Experiment gives Be3Al2Si6O18 (beryl, natural colourless gem variety (goshenite)) a birefringence of 0.008.